compound, source, Debye temperature [K]
"Ba8Ni2.9Si43.1 (Pm-3n, clathrate type-I, calorimetric)", measured, 448
"Th (low-temperature limit, calorimetric)", measured, 170
In (moderate-temperature value), measured, 129
TlCl, measured, 125
"As (R-3m, grey, 4.2 K)", measured, 282
"Al (from elastic constants extrapolated to 0 K, elastic, 0 K)", measured, 430.5
LiF (calorimetric), measured, 732
"AgCl (fit at T near theta/2, calorimetric)", measured, 180
"Tb (hexagonal, low-temperature value)", measured, 188
"NaI (Fm-3m, NaCl type, calorimetric)", measured, 203
"InP (calorimetric, 300 K)", measured, 422
"As (fit at T near theta/2, calorimetric)", measured, 275
"Cd (P63/mmc, hcp, calorimetric)", measured, 175
"WSi2 (Bloch-Grüneisen fit, current along given direction, along [110], resistivity)", measured, 568
"Na (Debye fit to heat capacity at T near Debye temperature, calorimetric)", measured, 150
Bi (rhombohedral), measured, 117
CaB6 (diffraction), measured, 700
"Yb (effective value at T from lattice heat capacity, calorimetric, 24 K)", measured, 109.8
"Ir (Fm-3m, fcc, calorimetric)", measured, 290
"NH3 (solid, solid 15NH3, whole-molecule vibrations)", measured, 241
"Be (effective value at T near half the Debye temperature, calorimetric)", measured, 940
"Au (calorimetric, 0 to 4.5 K)", measured, 164.6
"Mn2SiO4 (elastic, 500 K)", measured, 525
"Ag2S (β, cubic)", measured, 160
"Cr (effective value at T near half the Debye temperature, calorimetric)", measured, 430
"Mg2Si0.8Sn0.2 (polycrystal, Sb-doped; from T3 term counting one oscillator per formula unit, calorimetric)", measured, 294
GaSb, measured, 265
"Rb (elastic, 298 K)", measured, 55
"KCoF3 (Pm-3m, perovskite, Hill average of measured single-crystal constants, elastic, 298 K)", measured, 439
"V (bcc, 298 K)", measured, 390
"Fe (Im-3m, α)", measured, 462
"Pt (Fm-3m, fcc)", measured, 240